Measured properties

When Rb (limit as T approaches 0 K) is measured, the Debye temperature is 56 K.

Researchers measured Sb2S3 (80 K) and found that its Debye temperature is 310 K.